CuInS1.5Se0.5 (film, chalcopyrite, spray-pyrolysed) by measurement -> band gap 1.3 eV
GaN (F-43m, zincblende) by measurement -> band gap 3.3 eV
GaAs (F-43m, zincblende, 300 K) by measurement -> band gap 1.4 eV
Cu2S (hexagonal, p-type) by measurement -> band gap 1.2 eV
AgGaGe5S12 (orthorhombic, after annealing) by measurement -> band gap 3.0 eV
GaN (hexagonal) by measurement -> band gap 3.5 eV
Li2BaSnS4 (tetragonal) by measurement -> band gap 3.1 eV
SrTiO3 (Pm-3m, cubic perovskite, indirect) by measurement -> band gap 3.2 eV
Al0.40Ga0.60As (film, band-edge photoluminescence peak energy, composition by AES, photoluminescence, 296 K) by measurement -> band gap 1.9 eV
CuInSe2 (I-42d, chalcopyrite, direct) by measurement -> band gap 1.0 eV
LaMnPO (approximate) by measurement -> band gap 1.0 eV
HfO2 (film, ion-beam sputtered) by measurement -> band gap 5.1 eV
WS2 (indirect) by measurement -> band gap 1.4 eV
K3Sb (P63/mmc, α) by measurement -> band gap 1.1 eV
Ga0.32In0.68As (film, device layer on step-graded buffer on InP, spectral response) by measurement -> band gap 0.6 eV
Na4SnS4 (tetragonal, second modification) by measurement -> band gap 3.2 eV
Gd2O3 (film, MBE film on GaAs) by measurement -> band gap 5.8 eV
In2Se3 (β) by measurement -> band gap 1.3 eV
Si28C15N57 (film, direct, nanocrystalline film with amorphous underlayer, piezoreflectance) by measurement -> band gap 4.4 eV
SnS2 (n-type) by measurement -> band gap 2.1 eV
InSb (F-43m, zincblende, direct, extrapolated to 0 K, 0 K) by measurement -> band gap 0.2 eV
SiC (P63mc, 4H, indirect) by measurement -> band gap 3.2 eV
CdTe (film, film grown at 300 C) by measurement -> band gap 1.4 eV
TiO2 (Pbca, brookite) by measurement -> band gap 3.4 eV
BiCuSeO (approximate value) by measurement -> band gap 0.8 eV
Hg0.78Cd0.22Te (180 K) by measurement -> band gap 0.1 eV
InP (direct, Varshni fit extrapolated to 0 K, photoreflectance, 0 K) by measurement -> band gap 1.4 eV
Cu2CdGeSe4 (I-42m, α, stannite type) by measurement -> band gap 1.3 eV
RbCl (Fm-3m, rocksalt, direct, Γ15(3/2)-Γ1 interband threshold, optical absorption, 80 K) by measurement -> band gap 8.2 eV
Cu2CdSnS4 (tetragonal) by measurement -> band gap 1.4 eV
Se (trigonal, indirect) by measurement -> band gap 1.9 eV
GaP by measurement -> band gap 2.2 eV